Laboratory data

Task: give the experimental result for Al (powder, Al in elemental Al-Cu-Ti powder mixture, heated at 10 C/min).
Answer: melting point 660 °C